{"formula": "SnO2 (film, indirect transition, sprayed film, optical absorption)", "source": "experimental", "optical gap [eV]": 3.2}
{"formula": "MoO3", "source": "experimental", "optical gap [eV]": 3.05}
{"formula": "CuInSe2 (n-type, as-grown, photoacoustic absorption spectroscopy, 298 K)", "source": "experimental", "optical gap [eV]": 1.01}
{"formula": "V2O5 (film, indirect, polycrystalline, 5 nm grains, optical absorption extrapolation)", "source": "experimental", "optical gap [eV]": 2.18}
{"formula": "RuAsS (P21/c, arsenopyrite type, approximate, diffuse reflectance, 298 K)", "source": "experimental", "optical gap [eV]": 1.2}
{"formula": "Cu2ZnGeS4", "source": "experimental", "optical gap [eV]": 2.15}
{"formula": "In0.73Ga0.27As0.64P0.36 (film, direct, square-root fit to absorption, epitaxial on InP, optical absorption)", "source": "experimental", "optical gap [eV]": 0.94}
{"formula": "Y2O3", "source": "experimental", "optical gap [eV]": 5.6}
{"formula": "SnS (film, orthorhombic, direct, chemical bath deposited at 80 °C, pH 7)", "source": "experimental", "optical gap [eV]": 1.65}
{"formula": "SnSe", "source": "experimental", "optical gap [eV]": 0.9}
{"formula": "HfO2 (film, indirect, from alpha^1/2 versus E, 0.2 um thick film, spectrophotometry)", "source": "experimental", "optical gap [eV]": 5.51}
{"formula": "Mg2GeO4 (film, spinel, spectroscopic ellipsometry)", "source": "experimental", "optical gap [eV]": 5.1}